Measurements on KBr0.765I0.235 (Fm-3m, rock salt, Hill average of single-crystal constants, 300 K) yield a transverse speed of sound of 1.602 km/s.
By experiment, one obtains for MgAl2O4 (Fd-3m, spinel, natural ordered spinel, isotropic average from single-crystal elastic constants, 488 K) a transverse speed of sound of 5.457 km/s.
Measurements on Fe1.92Mg0.69Ca0.33Mn0.06Al2Si3O12 (Ia-3d, polycrystal, garnet, Hill average from single-crystal data) yield a transverse speed of sound of 4.85 km/s.